Laboratory data

Researchers measured GaN (n-type, thickest Au film, degraded diodes, with Au) and found that its Schottky barrier for electrons is 0.69 eV.